| Compound | Band gap (eV) |
|---|---|
| TeY | 0 |
| B12Y | 0 |